Experimental results

Yb5Si3 | experimental | unit cell a = 8.23 Å
Yb2GeSe4 (monoclinic) | experimental | unit cell a = 6.64 Å, b = 8.39 Å, c = 6.84 Å
Bi4Te3 (R-3m, pilsenite) | experimental | unit cell a = 4.45 Å, c = 41.94 Å
WNi4 (I4/m, D1a) | experimental | unit cell a = 5.74 Å, c = 3.56 Å
ErFe1.2Mn0.8H4.53 | experimental | unit cell a = 7.97 Å
SrZn5 (orthorhombic) | experimental | unit cell a = 5.32 Å, b = 6.72 Å, c = 13.15 Å
NaAmF4 (P-6, hexagonal, low-temperature) | experimental | unit cell a = 6.11 Å, c = 3.73 Å
TiCl3 (α, 298 K) | experimental | unit cell c = 17.62 Å